Researchers measured SiC (F-43m, polycrystal, β, CVD (pyrolytic), 298 K) and found that its density is 3.2 g/cm³. Researchers measured Cu2O (cuprite, specific gravity, 298 K) and found that its density is 6.1 g/cm³. Researchers measured CaFeSiO4 (kirschsteinite, 298 K) and found that its density is 3.6 g/cm³. Researchers measured Ba(BrO3)2(H2O) (291 K) and found that its density is 4 g/cm³. Researchers measured Zr3N4 (cubic (c-Zr3N4)) and found that its density is 7.2 g/cm³. Researchers measured Cr5Si3 (I4/mcm) and found that its density is 5.9 g/cm³. When Mn (α, 293 K) is measured, the density is 7.4 g/cm³. When KNO3 (printed as specific gravity, 293 K) is measured, the density is 2.1 g/cm³. Researchers measured RbH (X-ray density) and found that its density is 2.6 g/cm³. Researchers measured Al6Si2O13 (mullite, calculated theoretical (pore-free) density) and found that its density is 3.1 g/cm³. Researchers measured ZrO2 (ceramic, engineering ceramic) and found that its density is 5.8 g/cm³. When CaCO3 (R-3c, calcite, specific gravity) is measured, the density is 2.7 g/cm³. When Dy (P63/mmc, hcp, 298 K) is measured, the density is 8.6 g/cm³. When TiO2 is measured, the density is 4.2 g/cm³. Researchers measured (UO2)2SiO4(H2O)2 (soddyite, from X-ray cell) and found that its density is 5.1 g/cm³. When Si3N4 (hexagonal, 293 K) is measured, the density is 3.2 g/cm³.